Reported measurements

By experiment, one obtains for MgO (polycrystal, cubic, polycrystal average from single-crystal data, 293 K) a Poisson's ratio of 0.17. Measurements on Ba8Al15Si31 (clathrate, sample A, 298 K) yield a Poisson's ratio of 0.25. By experiment, one obtains for PbS (galena) a Poisson's ratio of 0.28. By experiment, one obtains for Ag (polycrystal, commercial purity, 298 K) a Poisson's ratio of 0.37. Measurements on SiO2 (amorphous, annealed glass, 298 K) yield a Poisson's ratio of 0.17. Measurements on Ce (polycrystal, 298 K) yield a Poisson's ratio of 0.25. Measurements on Ti (commercially pure, grade 2) yield a Poisson's ratio of 0.32. By experiment, one obtains for KAl2(Si3Al)O10(OH)2 (muscovite) a Poisson's ratio of 0.25. Measurements on SiO2 (film, approximate, thermal oxide) yield a Poisson's ratio of 0.2. Measurements on Be (hcp) yield a Poisson's ratio of 0.02. Measurements on WC yield a Poisson's ratio of 0.26. By experiment, one obtains for Pb(Mg0.3333Nb0.6667)0.7Ti0.3O3 (ceramic, after DC poling) a Poisson's ratio of 0.4.